{"formula": "SrFe2As2 (stripe type)", "source": "measured", "magnetic order": "antiferromagnetic"}
{"formula": "GdCuGe", "source": "measured", "magnetic order": "antiferromagnetic"}
{"formula": "MnSn2 (I4/mcm, CuAl2 (C16) type, sinusoidally modulated moment below 73 K)", "source": "measured", "magnetic order": "antiferromagnetic"}
{"formula": "(Ba0.98Sr0.02)4Ir3O10", "source": "measured", "magnetic order": "antiferromagnetic"}
{"formula": "Fe2VSi (L2_1 Heusler, sample dependent)", "source": "measured", "magnetic order": "antiferromagnetic"}
{"formula": "FeTe (β, defective Cu2Sb type, with excess Fe, Fe1+yTe)", "source": "measured", "magnetic order": "antiferromagnetic"}
{"formula": "Fe4N (cubic metallic perovskite)", "source": "measured", "magnetic order": "ferromagnetic"}
{"formula": "Fe0.524V0.476 (P42/mnm, sigma)", "source": "measured", "magnetic order": "ferromagnetic"}
{"formula": "CePt3Si (coexists with superconductivity at lower temperature)", "source": "measured", "magnetic order": "antiferromagnetic"}
{"formula": "CsNiF3 (3D order below 2.6 K; ferromagnetic chains)", "source": "measured", "magnetic order": "antiferromagnetic"}
{"formula": "EuC6", "source": "measured", "magnetic order": "antiferromagnetic"}
{"formula": "La2CuO4 (K2NiF4 type, orthorhombic, stoichiometric, insulating)", "source": "measured", "magnetic order": "antiferromagnetic"}
{"formula": "Fe2O3 (maghemite (γ), 300 K)", "source": "measured", "magnetic order": "ferrimagnetic"}
{"formula": "Co3O4 (normal spinel)", "source": "measured", "magnetic order": "antiferromagnetic"}
{"formula": "Fe2O3 (maghemite (γ), defective spinel-type structure)", "source": "measured", "magnetic order": "ferrimagnetic"}
{"formula": "Cr (bcc, sinusoidal spin-density wave)", "source": "measured", "magnetic order": "antiferromagnetic"}